According to lab measurements, Pr (polycrystal, α, for Cu, 926 to 1059 K) has an activation energy of diffusion of 18.1 kcal/mol. In the laboratory, Ni (for W, 1373 to 1568 K) shows an activation energy of diffusion of 71.5 kcal/mol. In the laboratory, Mg0.572Ag0.428 (for Ag, 773 to 873 K) shows an activation energy of diffusion of 28.7 kcal/mol. In the laboratory, KBr (anion diffusion via vacancy pairs, for Br) shows an activation energy of diffusion of 60 kcal/mol. In the laboratory, Fe (Im-3m, alpha and delta, measured at 1023-1173 and 1673-1723 K, for S, 1023 to 1723 K) shows an activation energy of diffusion of 48.4 kcal/mol. In the laboratory, Si (chemical diffusion, for H, 1363 to 1473 K) shows an activation energy of diffusion of 11 kcal/mol. In the laboratory, SiO2 (for O, 1273 to 1493 K) shows an activation energy of diffusion of 55 kcal/mol. According to lab measurements, Fe0.585Cr0.415 (for Fe, 1273 to 1473 K) has an activation energy of diffusion of 63.3 kcal/mol.